[measured] Co0.726Ni0.274 (for Co, 1436 to 1666 K): diffusion prefactor D0 = 0.7 cm²/s
[measured] Ni75.9Al24.1 (Pm-3m, L1_2, for Nb): diffusion prefactor D0 = 260000 cm²/s
[measured] Ag0.64Cd0.36 (polycrystal, for Cd, 803 to 1043 K): diffusion prefactor D0 = 0.13 cm²/s
[measured] Fe (Im-3m, α, bcc, ferromagnetic range, for Ni): diffusion prefactor D0 = 1.4 cm²/s
[measured] Fe (fcc, for Ni): diffusion prefactor D0 = 3 cm²/s
[measured] CaMgSi2O6 (diopside, dry, for O, along c): diffusion prefactor D0 = 4.3 cm²/s
[measured] Ti (beta, for C, 1373 to 1673 K): diffusion prefactor D0 = 0.003 cm²/s
[measured] Cu0.56Zn0.44 (β brass, for Zn, 913 to 1143 K): diffusion prefactor D0 = 0.031 cm²/s
[measured] FeO (iron-deficient, 52.5 at% O, for Fe, 973 to 1373 K): diffusion prefactor D0 = 0.014 cm²/s
[measured] SiO2 (amorphous, fused silica, network diffusion, for O): diffusion prefactor D0 = 0.012 cm²/s
[measured] Zr (Im-3m, β, bcc, for Zr, 1373 to 1773 K): diffusion prefactor D0 = 0.00024 cm²/s
[measured] GaAs (intrinsic carrier density, As-rich (1 atm), from outdiffusion profiles, for Si): diffusion prefactor D0 = 66700 cm²/s
[measured] Co0.938Ni0.062 (polycrystal, contains 0.1-0.2 Mg, for Ni, 1483 to 1643 K): diffusion prefactor D0 = 5.4 cm²/s
[measured] KCl (for Li, 773 to 1003 K): diffusion prefactor D0 = 20 cm²/s
[measured] GaAs (anomalous diffusion, for Be, 1153 to 1263 K): diffusion prefactor D0 = 7.3e-06 cm²/s
[measured] Fe (Fm-3m, polycrystal, γ, for Pt, 1233 to 1533 K): diffusion prefactor D0 = 2.7 cm²/s
[measured] Cr0.328Fe0.149Ni0.523 (polycrystal, for Fe, 1286 to 1536 K): diffusion prefactor D0 = 0.817 cm²/s
[measured] Ag0.989Tl0.011 (polycrystal, for Tl, 913 to 1073 K): diffusion prefactor D0 = 0.72 cm²/s
[measured] Cu0.95Zn0.05 (polycrystal, chemical interdiffusion coefficient, for Zn, 1105 to 1223 K): diffusion prefactor D0 = 0.375 cm²/s
[measured] AgI (interdiffusion, about 5 mol% concentration difference, for Cu, 451 to 701 K): diffusion prefactor D0 = 0.00016 cm²/s
[measured] InSb (for Zn, 620 to 770 K): diffusion prefactor D0 = 1600000 cm²/s
[measured] Ag0.70Zn0.30 (for Zn): diffusion prefactor D0 = 0.46 cm²/s
[measured] Ti (β, low-temperature term of two-exponential fit, for Ti, 1170 to 1800 K): diffusion prefactor D0 = 0.0002 cm²/s
[measured] U (Im-3m, γ (bcc), for Au): diffusion prefactor D0 = 0.00486 cm²/s
[measured] Fe (α, for Fe, 1063 to 1173 K): diffusion prefactor D0 = 1.9 cm²/s
[measured] Co0.494Ni0.506 (polycrystal, contains 0.1-0.2% Mg, for Ni, 1373 to 1623 K): diffusion prefactor D0 = 0.25 cm²/s
[measured] U0.9Ti0.1 (chemical interdiffusion, for Ti, 1223 to 1348 K): diffusion prefactor D0 = 0.011 cm²/s
[measured] Nb0.05Zr0.90Mo0.05 (polycrystal, for Zr, 1473 to 1773 K): diffusion prefactor D0 = 0.054 cm²/s
[measured] V (for Ni, 1175 to 1948 K): diffusion prefactor D0 = 0.18 cm²/s
[measured] Nb (above 0 C, dilute H, for H): diffusion prefactor D0 = 0.0005 cm²/s
[measured] Ta (for O): diffusion prefactor D0 = 0.03 cm²/s
[measured] Zn (hcp, self-diffusion, for Zn, along c): diffusion prefactor D0 = 0.13 cm²/s